Values from experiment

formula, source, static permittivity
"Pb0.875Sr0.125(Zr0.56Ti0.44)O3 (ceramic, PZT-4 ceramic)", lab-measured, 1300
"Ba3ZnTa2O9 (ceramic, at microwave frequency)", lab-measured, 28
"SrTiO3 (at 10-1000 GHz, 300 K)", lab-measured, 310
"Li1.0Nb0.6Ti0.5O3 (ceramic, microwave frequency)", lab-measured, 56
"Li2SO4(H2O) (component 22, 298 K)", lab-measured, 10
"Al2O3 (ceramic, alumina substrate, density 3.89 g/cm3)", lab-measured, 9.7
"(PbFe0.5Nb0.5O3)0.53(PbFe0.6667W0.3333O3)0.30(PbMg0.3333Nb0.6667O3)0.17(PbTiO3)0.05 (ceramic, perovskite, with 0.2 wt% Mn oxide, 298 K)", lab-measured, 15000
"HgS (cinnabar, at 1 MHz)", lab-measured, 20